Measured properties

## K (bcc, 3p, bulk component, for K)
Lab-measured results
core-level binding energy: 18.354 eV

## SiO2 (quartz, 1s, for O, 298 K)
Lab-measured results
core-level binding energy: 533 eV

## MgO (O 1s, fitted peak assigned to MgO in mixed combustion residue, for O)
Lab-measured results
core-level binding energy: 531.75 eV

## InP (3d5/2, for In)
Lab-measured results
core-level binding energy: 444 eV

## SN (2s1/2, polymeric (SN)x, for S)
Lab-measured results
core-level binding energy: 228.5 eV

## TiN (film, N 1s, sputtered film on D6 steel, C 1s at 284.8 eV, for N)
Lab-measured results
core-level binding energy: 396.7 eV

## In (4d3/2, for In)
Lab-measured results
core-level binding energy: 17.64 eV

## CaSiO3 (wollastonite, 2p, for Si)
Lab-measured results
core-level binding energy: 102.36 eV

## MoO3 (film, 3d5/2, component in Cr-Mo-N film, for Mo)
Lab-measured results
core-level binding energy: 232.2 eV

## Cu (3p3/2, for Cu)
Lab-measured results
core-level binding energy: 75 eV

## PdO (1s, C 1s = 284.6 eV reference, for O)
Lab-measured results
core-level binding energy: 530.1 eV

## CdPdF4 (3d3/2, for Pd)
Lab-measured results
core-level binding energy: 343.1 eV